Experimental results

[measured] Gd(NO3)3(H2O)6: density = 2.3 g/cm³